Values from experiment

When LiF (Fm-3m, rock salt) is measured, the Schottky defect formation energy is 2.3 eV. When KBr is measured, the Schottky defect formation energy is 2.4 eV.